The band gap is 3.15 eV in KYGeS4, against 0.77 eV in Co2Ge3Te3.